Experimental results

formula	density (measured) [g/cm³]
AlSeBr (P21/m, monoclinic)	3
CoSi	6.6
LaOAgS (P4/nmm, directly measured, not from X-ray cell)	6.3
Pm (hexagonal, 298 K)	7.2
MgSeO3(H2O)6	2.1
Li4RhH4 (I4/m, tetragonal)	2.7
BiF3	8.3
SiC (ceramic, hot-pressed, 0% porosity)	3.2
Mg (P63/mmc, hcp, 99.9% Mg, 291 K)	1.7
Ni(NH3)6Br2	1.8
In2O3	7.2
(NH4)2SO4 (orthorhombic, 298 K)	1.8